Laboratory data

ZnS (wurtzite, 298 K) by measurement -> refractive index 2.37
Si (Fd-3m, at 1500 nm, diamond, 300 K) by measurement -> refractive index 3.485
LaF3 (at 253.65 nm, along c) by measurement -> refractive index 1.6487
YbF3 (at 8000 nm) by measurement -> refractive index 1.36
BaBe2Si2O7 (Pna21, at 589 nm, barylite, least principal value) by measurement -> refractive index 1.69
Ca(NH4)2(PO3OH)2(H2O) (at 589 nm, mundrabillaite, synthetic, least principal value) by measurement -> refractive index 1.521
BaSO4 (at 589 nm, barytes, greatest principal value) by measurement -> refractive index 1.648
Cs2LiYCl6 by measurement -> refractive index 1.81
Ca2SiO4 (γ, clinker mineral, middle principal value) by measurement -> refractive index 1.646
Pt (at 1550 nm, 298 K) by measurement -> refractive index 5.38
RbBr (at 10000 nm) by measurement -> refractive index 1.525
Ca4Al2O6Cl2(H2O)10 by measurement -> refractive index 1.55
AgCl (at 600 nm, face centered cubic) by measurement -> refractive index 2.07
Y3Al5O12 (at 1064 nm, doped with 1 at.% Nd, 298 K) by measurement -> refractive index 1.82
Ca2P2O7 (at 589 nm, α, middle principal value) by measurement -> refractive index 1.599
Na2HPO4(H2O)7 (at 535 nm, monoclinic, middle principal value) by measurement -> refractive index 1.4449
Nd2O3 (film, at 550 nm, listed at 533 K, probably substrate temperature) by measurement -> refractive index 2.15
Al (film, at 436 nm, vacuum-evaporated, 1961 high-purity film) by measurement -> refractive index 0.47
Sb (at 630 nm, bulk metal) by measurement -> refractive index 3.17
NaAl(SO4)2(H2O)11 (at 589 nm, mendozite, artificial, water content uncertain (11-12 H2O), middle principal value) by measurement -> refractive index 1.461
CaSiO3 (at 589 nm, parawollastonite (wollastonite-2M, monoclinic), greatest principal value) by measurement -> refractive index 1.632
FePO4(H2O)2 (at 589 nm, metastrengite (phosphosiderite), least principal value) by measurement -> refractive index 1.692
SnS (at 1000 nm, along b, 298 K) by measurement -> refractive index 4.55
InP (at 918 nm, at the bandgap wavelength) by measurement -> refractive index 3.45